Laboratory data

AlN (ceramic, MHz range, substrate) by measurement -> static permittivity 8.9
K0.5Bi0.5TiO3 (ceramic, tetragonal perovskite, at 100 kHz, unpoled, 94.3% dense, 298 K) by measurement -> static permittivity 621
SrZrO3 (ceramic, microwave frequency) by measurement -> static permittivity 30
P2O3 (solid at melting point, slightly impure sample, 295 K) by measurement -> static permittivity 3.2
NH4H2PO4 (small alternating voltage, along a, 298 K) by measurement -> static permittivity 56
RbHSO4 (component 22, at 100 kHz, along b, 298 K) by measurement -> static permittivity 8
GaAs (F-43m, zincblende, 300 K) by measurement -> static permittivity 12
SiO2 (amorphous, fused silica, fibre, at 1 MHz) by measurement -> static permittivity 3.5